Laboratory data

Experiment gives Cr2N (P63/mmc, Fe2N type) a resistivity of 76 μΩ cm.